{"formula": "LiAlO2 (298 K)", "source": "measured", "heat capacity [J/(mol K)]": 67.8}
{"formula": "Mg(NO3)2(H2O)6 (solid)", "source": "measured", "heat capacity [J/(mol K)]": 472}
{"formula": "SiC (hexagonal (α), 300 K)", "source": "measured", "heat capacity [J/(mol K)]": 27.6}
{"formula": "BN (P63/mmc, hexagonal)", "source": "measured", "heat capacity [J/(mol K)]": 17.6}
{"formula": "Ni (standard conditions)", "source": "measured", "heat capacity [J/(mol K)]": 25.8}
{"formula": "Ni3Sn4 (298 K)", "source": "measured", "heat capacity [J/(mol K)]": 177}
{"formula": "Cr (mean over range, 273 to 373 K)", "source": "measured", "heat capacity [J/(mol K)]": 24}
{"formula": "ZnCl2 (mean over temperature range, 273 to 373 K)", "source": "measured", "heat capacity [J/(mol K)]": 71.4}
{"formula": "Lu (P63/mmc, hcp (A3), 298 K)", "source": "measured", "heat capacity [J/(mol K)]": 27.1}
{"formula": "Ca(H2PO4)2(H2O) (298 K)", "source": "measured", "heat capacity [J/(mol K)]": 258.82}
{"formula": "Am (298 K)", "source": "measured", "heat capacity [J/(mol K)]": 28}
{"formula": "CsF (298.15 K)", "source": "measured", "heat capacity [J/(mol K)]": 51.98}
{"formula": "InAsO4 (298 K)", "source": "measured", "heat capacity [J/(mol K)]": 119.32}
{"formula": "Ca (mean over the range, 273 to 373 K)", "source": "measured", "heat capacity [J/(mol K)]": 25}
{"formula": "W (Im-3m, bcc, 298.15 K)", "source": "measured", "heat capacity [J/(mol K)]": 24.3}
{"formula": "Ca10(PO4)6(OH)2 (hydroxyapatite, 298.16 K)", "source": "measured", "heat capacity [J/(mol K)]": 770.52}